Reported measurements

AgCl (Fm-3m, NaCl type, 300 K) | measured | elastic constant C12 36.11 GPa